Experiment gives WS2 (R3m, 3R) an optical gap of 2.07 eV.
Experiment gives ZnO (P63mc, film, wurtzite, direct, pulsed laser deposited at 600 °C, 5 Hz, Tauc plot) an optical gap of 3.17 eV.
Experiments find that RuGa2 (direct, 300 K) has an optical gap of 0.85 eV.
Experiment gives Cu2ZnSnSe4 (film, solar cell absorber, linear extrapolation, quantum efficiency edge, 298 K) an optical gap of 0.93 eV.
Experiments find that B (absorption fitted to 3/2 power law, first sample, left area, optical absorption edge fit) has an optical gap of 1.24 eV.
Experiment gives Cr2O3 (film, Mg-doped, pulsed laser deposited) an optical gap of 3.51 eV.
Experiments find that Nb2O5 has an optical gap of 3.6 eV.
Experiment gives BiI3 (absorption edge, 200 um thick, optical transmission, 298 K) an optical gap of 1.81 eV.
Experiments find that SiC (P63mc, 4H, excitonic gap, free exciton energy, 0 K) has an optical gap of 3.27 eV.
Experiments find that IrS2 (Pnma, polycrystal, orthorhombic, p-type) has an optical gap of 0.9 eV.
Experiment gives ZnO (film, 5.2e+19 carriers per cm³, n-type, Cl-doped, 3.6 at% Cl, Burstein-Moss shifted, optical spectroscopy) an optical gap of 3.41 eV.
Experiment gives SiC (F-43m, 3C, exciton gap, 2 K) an optical gap of 2.39 eV.